Ca2Al2SiO7 (at 589 nm, gehlenite, along c, 298 K) by measurement -> refractive index 1.658
Ca1.01Fe5.36Mg0.71Mn0.01Si1.96P1.98O16 (R-3m, at 589 nm, harrisonite, along c) by measurement -> refractive index 1.759
MgF2 (at 9000 nm, Irtran 1 material) by measurement -> refractive index 1.2269
PbTe (film, approximate, infrared) by measurement -> refractive index 5.6